The band gap is 1.0 eV for LaMnPO, 3.85 eV for BiPO4 (P21/c), 2.0 eV for CrPS4 (C2) and 2.58 eV for Rb2CdP2Se6.